Reported measurements

Measurements on SiO2 (amorphous, film, plasma-deposited) yield a refractive index of 1.5.

Measurements on BaCa2Al6Si9O30(H2O)2 (at 589 nm, armenite, greatest principal value) yield a refractive index of 1.6.

By experiment, one obtains for TiO2 (P42/mnm, film, at 600 nm, rutile, approximate value) a refractive index of 2.6.

Measurements on Ag (at 650 nm, bulk metal) yield a refractive index of 0.07.

By experiment, one obtains for LiTaO3 (at 633 nm, interpolated in wavelength from measured data, along c, 298 K) a refractive index of 2.2.

By experiment, one obtains for HgS (at 589 nm, α, along c, 298 K) a refractive index of 3.2.

By experiment, one obtains for Ca(VO)(Si4O10)(H2O)4 (Cmc21, at 589 nm, pentagonite, middle principal value) a refractive index of 1.5.

Measurements on SrCaB14O20(OH)6(H2O)5 (P21/c, at 589 nm, strontioginorite, least principal value) yield a refractive index of 1.5.

Measurements on NaAl2(AlSi3O10)(OH)2 (at 589 nm, paragonite, single listed value) yield a refractive index of 1.6.

Measurements on FeSO4(H2O)7 (at 589 nm, melanterite, middle principal value) yield a refractive index of 1.5.

By experiment, one obtains for Ca2Mn2(OH)4B4O7(OH)2 (Pbam, at 589 nm, roweite, least principal value) a refractive index of 1.6.

Measurements on Ca3Si2O7 (at 589 nm, kilchoanite, middle principal value) yield a refractive index of 1.6.